Laboratory data

- PbFe0.3Ni0.1333Nb0.5667O3 (ceramic, perovskite, relaxor, diffuse transition): ferroelectric Curie temperature (measured) 12 °C
- Pb0.76Ca0.24TiO3 (ceramic, perovskite): ferroelectric Curie temperature (measured) 250 °C